Experimental results

compound	monoclinic angle β (experimental) [°]
Na0.9Mo6O17 (monoclinic)	89.9
MgKPO4	91.68
Sb5O7I (8MC1 (kappa))	120.1
Cs2KFe(CN)6	90.165
Pb3(VO4)2 (monoclinic, below 100 C)	101
Tl2PbSiS4	94.49
(Lu0.912Y0.088)2SiO5 (Ce-doped, 298 K)	122.2
Na2CO3 (β, 658 K)	97.3